Values from experiment

## Ti0.615V0.385 (β)
Experimental results
elastic constant C11: 148.96 GPa

## CdTe (cubic)
Experimental results
elastic constant C11: 53.5 GPa

## Mo (bcc)
Experimental results
elastic constant C11: 463 GPa

## Zn (hexagonal, 295 K)
Experimental results
elastic constant C11: 163.68 GPa

## URu2Si2 (80 K)
Experimental results
elastic constant C11: 262 GPa

## TiC
Experimental results
elastic constant C11: 515 GPa

## Ge (298 K)
Experimental results
elastic constant C11: 129.8 GPa

## NaCl (Fm-3m, NaCl type, 298 K)
Experimental results
elastic constant C11: 49.3 GPa

## CdS (P63mc, greenockite, 298 K)
Experimental results
elastic constant C11: 86.5 GPa

## V (cubic, 150 K)
Experimental results
elastic constant C11: 230.42 GPa

## Cu
Experimental results
elastic constant C11: 165.7 GPa

## Ag3AsS3 (R3c, proustite, 298 K)
Experimental results
elastic constant C11: 59.5 GPa

## MgSiO3 (enstatite, orthorhombic pyroxene, 298 K)
Experimental results
elastic constant C11: 225 GPa

## Fe (α, 298 K)
Experimental results
elastic constant C11: 241 GPa

## InSb (4 K)
Experimental results
elastic constant C11: 66.6 GPa

## Fe0.95O (wustite)
Experimental results
elastic constant C11: 218 GPa